- Ho2Se3 (Fddd, polycrystal, ζ, Sc2S3 type): Curie-Weiss temperature (measured) 0 K
- GdMn0.8Fe0.2O3 (Pnma, polycrystal, orthorhombic perovskite): Curie-Weiss temperature (measured) -27.4 K
- NdNi2Si2: Curie-Weiss temperature (measured) -4 K
- TbNi12B6: Curie-Weiss temperature (measured) -10 K
- Co0.15Ni0.85O1.90 (powder, O3, metastable, delithiated): Curie-Weiss temperature (measured) 2 K
- Gd6Br7C2: Curie-Weiss temperature (measured) 37 K
- GdP: Curie-Weiss temperature (measured) -22.4 K
- GdPd2Si2 (I4/mmm, ThCr2Si2 type): Curie-Weiss temperature (measured) -45.3 K